Reported measurements

According to lab measurements, CdCr2S2.4Se1.6 (Fd-3m, powder, spinel) has a unit cell of a = 10.43 Å.

According to lab measurements, TiAs (β, NiAs type) has a unit cell of a = 3.64 Å, c = 6.15 Å.

In the laboratory, Cr2F5 (monoclinic, 298 K) shows a unit cell of b = 7.54 Å.

According to lab measurements, Ni2P (P-62m, Fe2P type, annealed at 700 °C, in Ni-P-Sn multiphase sample) has a unit cell of a = 5.865 Å.

In the laboratory, La0.67Ba0.33Mn0.9Ni0.1O3 (ceramic, orthorhombic perovskite) shows a unit cell of a = 5.49 Å, b = 7.79 Å, c = 5.52 Å.

In the laboratory, KGeON (wurtzite-related) shows a unit cell of a = 5.738 Å, b = 8.053 Å, c = 5.217 Å.

In the laboratory, Si3N4 (α, 0 °C value from fit to 20-1000 °C data, 273 K) shows a unit cell of c = 5.616 Å.

According to lab measurements, TiOBr (bulk) has a unit cell of a = 3.785 Å, b = 3.485 Å, c = 8.525 Å.

According to lab measurements, Mg(NH3)6Cl2 (Fm-3m, K2PtCl6 type (J1_1)) has a unit cell of a = 10.18 Å.

According to lab measurements, Nd1.1Fe3CoB4 (rare-earth sublattice subcell of composite structure, 298 K) has a unit cell of c = 3.548 Å.

In the laboratory, TiCo (cubic) shows a unit cell of a = 2.991 Å.

According to lab measurements, UP2O7 (Pa-3, cubic) has a unit cell of a = 25.881 Å.

According to lab measurements, NaSm(WO4)2 (I41/a, scheelite) has a unit cell of a = 5.267 Å, c = 11.444 Å.

According to lab measurements, RhAs (cherepanovite) has a unit cell of a = 5.7 Å, b = 3.59 Å, c = 6 Å.

In the laboratory, BaAg (FeB type) shows a unit cell of a = 8.657 Å, b = 4.982 Å, c = 6.651 Å.

In the laboratory, SnP2O7 (K6_1) shows a unit cell of a = 7.98 Å.